Values from experiment

By experiment, one obtains for CoSi a heat of fusion of 16.54 kcal/mol.

By experiment, one obtains for Xe (solid) a heat of fusion of 0.49 kcal/mol.

Measurements on NaBr yield a heat of fusion of 6 kcal/mol.

Measurements on MoF6 yield a heat of fusion of 0.92 kcal/mol.